formula & method & unit cell \\
\hline
AlN (hexagonal, 767 K) & experiment & a = 3.12 Å, c = 4.99 Å \\
URu2Si2 (I4/mmm, ThCr2Si2 type) & experiment & a = 4.12 Å, c = 9.58 Å \\
HgTl8 (A2, approximate composition) & experiment & a = 3.82 Å \\
ZnIn2Se4 (tetragonal) & experiment & a = 5.71 Å \\
Fe (Im-3m, bcc, 1723 K) & experiment & a = 2.93 Å \\
SrCeO3 (orthorhombic perovskite) & experiment & a = 5.99 Å, b = 8.53 Å, c = 6.12 Å \\
SnSb (cubic) & experiment & a = 6.14 Å \\
SnO2 (film, tetragonal, 1 wt% Al-doped, nanocrystalline, 4.6 nm crystallites, 298 K) & experiment & a = 4.73 Å \\